Measured properties

[measured] MgO (periclase, adiabatic): bulk modulus = 162.4 GPa
[measured] Pb (adiabatic, 293 K): bulk modulus = 44.9 GPa
[measured] Cu (298 K): bulk modulus = 133 GPa
[measured] Ni76P24 (amorphous): bulk modulus = 108.9 GPa
[measured] Fe: bulk modulus = 173 GPa
[measured] Ca3Fe2Si3O12 (Ia-3d, garnet, natural sample, K' fixed at 4, 300 K): bulk modulus = 159 GPa
[measured] B4C (298 K): bulk modulus = 253.7 GPa
[measured] Mg3Al2Si3O12 (pyrope, isothermal): bulk modulus = 175 GPa